As4S4 by measurement -> density 3.5 g/cm³
CaTiO3 (monoclinic) by measurement -> density 4.02 g/cm³
MgCr2O4 (Fd-3m, spinel, calculated from cell) by measurement -> density 4.414 g/cm³
ZrSi2 by measurement -> density 4.86 g/cm³
CuDyPbS3 (orthorhombic, calculated from X-ray cell) by measurement -> density 6.84 g/cm³
AlSb (zincblende, 300 K) by measurement -> density 4.3 g/cm³
PbCrO4 by measurement -> density 6.123 g/cm³
Al2(UO2)3(PO4)2(OH)6(H2O)10 (phuralumite, monoclinic, calculated from X-ray cell) by measurement -> density 3.52 g/cm³
HAl(UO2)4(PO4)4(H2O)40 (P42/n, uranospathite) by measurement -> density 2.5 g/cm³
V3B4 (orthorhombic, theoretical (X-ray) density) by measurement -> density 5.43 g/cm³
NaI (Tl-doped, 298 K) by measurement -> density 3.67 g/cm³
CeB4 by measurement -> density 5.75 g/cm³
SiC (hexagonal, c = 1.5117 nm) by measurement -> density 3.211 g/cm³
ZrO2 (ceramic, engineering ceramic) by measurement -> density 5.8 g/cm³
Co(NH3)4(NO2)2NO3 (orthorhombic, 290 K) by measurement -> density 1.922 g/cm³
Mo2C (cph (L'_3), 293 K) by measurement -> density 9.04 g/cm³
Cu (polycrystal, oxygen-free copper, 99.9%, typical wrought, 293 K) by measurement -> density 8.94 g/cm³
Cu2S (II, hi-chalcocite, hexagonal, natural mineral, 425 K) by measurement -> density 5.786 g/cm³
(NH4)2CuCl4(H2O)2 (P42/mnm, tetragonal) by measurement -> density 1.993 g/cm³
HBO2 by measurement -> density 2.486 g/cm³
Mg2SiO4 (forsterite) by measurement -> density 3.2 g/cm³
Nb3Ge (Pm-3n, β-W type) by measurement -> density 8.47 g/cm³
P (black, orthorhombic, 295 K) by measurement -> density 2.69 g/cm³
Nb5Si3 (α, tetragonal, from X-rays) by measurement -> density 7.09 g/cm³
FeO(OH) (Pnma, goethite) by measurement -> density 4.37 g/cm³
Fe0.737Si0.164Al0.099 (9.5 wt% Si, 5.5 wt% Al, Sendust) by measurement -> density 6.8 g/cm³
Ag5SbS4 (Cmc21, stephanite, calculated from X-ray cell) by measurement -> density 6.28 g/cm³
CuSbS2 (Pnma, chalcostibite, calculated from X-ray cell) by measurement -> density 5.01 g/cm³
Zn3(PO4)2(H2O)4 (beta hopeite, specific gravity) by measurement -> density 3.03 g/cm³
NaCl (Fm-3m, halite, X-ray density) by measurement -> density 2.166 g/cm³
Pu2S3 by measurement -> density 8.41 g/cm³
Fe3Al2Si3O12 (almandine garnet) by measurement -> density 4.2 g/cm³